Measured properties

Measurements on BaTiO3 (ceramic, polarized ceramic) yield a static permittivity of 1700. Measurements on ZnS yield a static permittivity of 8.3. By experiment, one obtains for C (Fd-3m, diamond, synthetic diamond, 45 MHz to 20 GHz) a static permittivity of 5.6. Measurements on MgFe2O4 (ceramic, at 6.6 cm wavelength, sintered at 1200 °C, quenched) yield a static permittivity of 9.7.